By experiment, one obtains for Am (Fm-3m, α, fcc, phase stable above 769 C) a unit cell of a = 4.894 Å.

Measurements on ZnLa2S4 (orthorhombic) yield a unit cell of a = 8.69 Å, b = 13.28 Å, c = 6.52 Å.